{"formula": "Al2O3 (α (sapphire), along c, 296 K)", "source": "experimental", "linear thermal expansion coefficient [10⁻⁶/K]": 6.7}
{"formula": "ThO2 (ceramic, mean up to the stated temperature)", "source": "experimental", "linear thermal expansion coefficient [10⁻⁶/K]": 8.6}
{"formula": "Hf2InC (211 MAX phase, along c)", "source": "experimental", "linear thermal expansion coefficient [10⁻⁶/K]": 7.6}
{"formula": "Fe (bcc, 673 K)", "source": "experimental", "linear thermal expansion coefficient [10⁻⁶/K]": 14}
{"formula": "C (graphite, 323 K)", "source": "experimental", "linear thermal expansion coefficient [10⁻⁶/K]": 5.9}
{"formula": "Ba0.5Sr0.5Co0.8Fe0.2O3 (Pm-3m, ceramic, includes chemical expansion from oxygen loss, in air, between room temperature and 900 C, oxygen content nominal)", "source": "experimental", "linear thermal expansion coefficient [10⁻⁶/K]": 17}
{"formula": "Co (P63/mmc, hcp, along c, 293 K)", "source": "experimental", "linear thermal expansion coefficient [10⁻⁶/K]": 15}
{"formula": "Gd (P63/mmc, hcp, along c)", "source": "experimental", "linear thermal expansion coefficient [10⁻⁶/K]": 13}
{"formula": "Ga (298 K)", "source": "experimental", "linear thermal expansion coefficient [10⁻⁶/K]": 20}
{"formula": "InN (P63mc, wurtzite)", "source": "experimental", "linear thermal expansion coefficient [10⁻⁶/K]": 4}
{"formula": "ZrSiO4 (tetragonal, in the basal plane, 573 to 1173 K)", "source": "experimental", "linear thermal expansion coefficient [10⁻⁶/K]": 3.6}
{"formula": "Al (fcc, 273 to 373 K)", "source": "experimental", "linear thermal expansion coefficient [10⁻⁶/K]": 24}